{"formula": "Mo (600 K)", "source": "experimental", "density [kg/m³]": 10190}
{"formula": "H2O (ice, 263 K)", "source": "experimental", "density [kg/m³]": 918.2}
{"formula": "VN (cubic)", "source": "experimental", "density [kg/m³]": 6100}
{"formula": "Li (400 K)", "source": "experimental", "density [kg/m³]": 526}
{"formula": "Nb26W4O77 (C2)", "source": "experimental", "density [kg/m³]": 4900}
{"formula": "BN (cubic)", "source": "experimental", "density [kg/m³]": 3400}
{"formula": "HBr (Pa-3, cubic, 116 K)", "source": "experimental", "density [kg/m³]": 2780}
{"formula": "Tm (polycrystal, 1000 K)", "source": "experimental", "density [kg/m³]": 9080}
{"formula": "Sb", "source": "experimental", "density [kg/m³]": 6615}
{"formula": "(NH4)2Ni(SO4)2(H2O)6 (293 K)", "source": "experimental", "density [kg/m³]": 1920}
{"formula": "Zn (298 K)", "source": "experimental", "density [kg/m³]": 7137}
{"formula": "Zn (300 K)", "source": "experimental", "density [kg/m³]": 7131}
{"formula": "H2O (ice, 273 K)", "source": "experimental", "density [kg/m³]": 917}
{"formula": "NaNO3 (solid)", "source": "experimental", "density [kg/m³]": 2260}
{"formula": "Mo (filament)", "source": "experimental", "density [kg/m³]": 10221}
{"formula": "H4Si4O10(H2O)0.5 (P4/ncc, tetragonal)", "source": "experimental", "density [kg/m³]": 2050}
{"formula": "CrSi2 (hexagonal)", "source": "experimental", "density [kg/m³]": 4980}
{"formula": "Y2O3 (theoretical or single-crystal density, 298 K)", "source": "experimental", "density [kg/m³]": 5050}
{"formula": "Mg (standard conditions)", "source": "experimental", "density [kg/m³]": 1740}
{"formula": "Cu0.706Zn0.294 (brass, nominal 70Cu-30Zn by weight, 293 K)", "source": "experimental", "density [kg/m³]": 8440}
{"formula": "ZnO (hexagonal)", "source": "experimental", "density [kg/m³]": 5680}
{"formula": "Nb (293 K)", "source": "experimental", "density [kg/m³]": 8660}
{"formula": "W", "source": "experimental", "density [kg/m³]": 19238}
{"formula": "Mg0.84Fe0.16SiO3 (orthorhombic (bronzite))", "source": "experimental", "density [kg/m³]": 3335}
{"formula": "Ce (solid at the melting point, 1060 K)", "source": "experimental", "density [kg/m³]": 6646}
{"formula": "Mg6Cr2(OH)16(CO3)(H2O)4 (barbertonite, hexagonal)", "source": "experimental", "density [kg/m³]": 2100}
{"formula": "SiO2 (amorphous, fused quartz)", "source": "experimental", "density [kg/m³]": 2203}
{"formula": "USi2", "source": "experimental", "density [kg/m³]": 9250}
{"formula": "Mn (293 K)", "source": "experimental", "density [kg/m³]": 7418}
{"formula": "Ag (approximate)", "source": "experimental", "density [kg/m³]": 10520}
{"formula": "Ag (at STP)", "source": "experimental", "density [kg/m³]": 10500}
{"formula": "V2O5 (298 K)", "source": "experimental", "density [kg/m³]": 3367}